In the laboratory, Cr4Ge3Se12 (monoclinic) shows a unit cell of a = 15.381 Å, b = 5.233 Å, c = 6.405 Å.
In the laboratory, NH4CN (P42/mcm) shows a unit cell of a = 4.17 Å, c = 7.63 Å.
According to lab measurements, Na6ZnTi4(Si2O6)4O4(H2O)4 (kukisvumite) has a unit cell of a = 28.89 Å, b = 8.6 Å, c = 5.22 Å.
In the laboratory, Cu3.39Fe0.61S4 (nukundamite) shows a unit cell of a = 3.78 Å, c = 11.2 Å.
In the laboratory, BaSi2 (P4332, cubic SrSi2 type, metastable phase) shows a unit cell of a = 6.715 Å.
According to lab measurements, PbCu3(OH)(NO3)(SeO3)3(H2O)0.5 has a unit cell of a = 7.761 Å, b = 9.478 Å, c = 9.514 Å.
In the laboratory, Ca24Al12(OH)78(SO4)(CO3)2(H2O)36 (powder, AFm, trigonal R, dried at 35% relative humidity) shows a unit cell of a = 5.771 Å, c = 49.52 Å.
According to lab measurements, Fe4(AsO4)2O3 (angelellite) has a unit cell of a = 6.461 Å, b = 6.594 Å, c = 5.036 Å.
In the laboratory, Cd14Pd72Se14 (P4/mmm, powder, TlAsPd5 type) shows a unit cell of a = 3.999 Å, c = 6.997 Å.
In the laboratory, Ni3Nb (I4/mmm, D022) shows a unit cell of a = 3.62 Å, c = 7.41 Å.
According to lab measurements, TiO2 (P42/mnm, rutile) has a unit cell of a = 4.592 Å, c = 2.959 Å.
In the laboratory, YbI2 (P-3m1, CdI2 type (C6)) shows a unit cell of a = 4.49 Å, c = 6.97 Å.
According to lab measurements, La3Ba3Cu6O14 (larger tetragonal cell) has a unit cell of a = 5.52 Å, c = 11.72 Å.
According to lab measurements, Ag8SnSe6 (orthorhombic) has a unit cell of c = 11.047 Å.
In the laboratory, PrO2 (Fm-3m, C1 (fluorite or antifluorite type)) shows a unit cell of a = 5.38 Å.
In the laboratory, K2OsO2Cl4 (S1_2) shows a unit cell of a = 7 Å, c = 8.77 Å.
In the laboratory, NbSe2 (P63/mmc, 2H) shows a unit cell of c = 12.6 Å.
In the laboratory, ZrEr2S5 (orthorhombic) shows a unit cell of a = 11.466 Å, b = 7.196 Å, c = 7.681 Å.
In the laboratory, UV3O10 shows a unit cell of a = 6.94 Å, b = 12.02 Å, c = 16.2 Å.
In the laboratory, YH2 (Fm-3m, β (fluorite), 300 K) shows a unit cell of a = 5.21 Å.
According to lab measurements, Zn0.5Cd1.5SnO4 (Fd-3m, spinel) has a unit cell of a = 9.03 Å.
In the laboratory, MgMn2O4 (tetragonally distorted spinel) shows a unit cell of a = 8.08 Å.
According to lab measurements, Ca3Nb1.6875Ga3.1875O12 (Ia-3d, garnet) has a unit cell of a = 12.51 Å.
According to lab measurements, Li2SO4(H2O) has a unit cell of a = 8.18 Å, b = 4.87 Å, c = 5.45 Å.